Experiments find that NaCl (Fm-3m, halite, specific gravity of mineral) has a density of 2.17 g/cm³.
Experiment gives SmCl3(H2O)6 (P2/c) a density of 2.382 g/cm³.
Experiment gives MgAl2O4 (Fd-3m, spinel, fused grain, 70.6% Al2O3, 28.8% MgO) a density of 3.56 g/cm³.
Experiments find that NiAs (nickeline) has a density of 7.834 g/cm³.